{"formula": "Ga2S3 (γ, 298 K)", "source": "measured", "zone-centre TO phonon [THz]": 9.45}
{"formula": "CdTe", "source": "measured", "zone-centre TO phonon [THz]": 4.3}
{"formula": "CsCl", "source": "measured", "zone-centre TO phonon [THz]": 2.95}
{"formula": "Si (degenerate LO and TO at zone centre)", "source": "measured", "zone-centre TO phonon [THz]": 15.5}